Experimental results

CaAl3(PO4)2(OH)5(H2O) (at 589 nm, crandallite, USA sample, in the basal plane) was studied experimentally, and its refractive index equals 1.618.
VNH4(SO4)2(H2O)12 (at 589 nm, 298 K) was studied experimentally, and its refractive index equals 1.475.
As measured, Mg1.6Fe0.4SiO4 (Pnma, at 589 nm, olivine, least principal value) is found to have a refractive index of 1.672.
As measured, MnSiF6(H2O)6 (at 589 nm, in the basal plane) is found to have a refractive index of 1.357.
As measured, NH4SCN (P21/c, at 589 nm, least principal value) is found to have a refractive index of 1.533.
SiO2 (amorphous, at 589 nm, mean index) was studied experimentally, and its refractive index equals 1.461.
Be3Al2Si6O18 (at 589 nm, beryl, mean of the principal indices) was studied experimentally, and its refractive index equals 1.582.
KGd(WO4)2 (C2/c, at 1027 nm, Yb-doped, middle principal value) was studied experimentally, and its refractive index equals 2.011.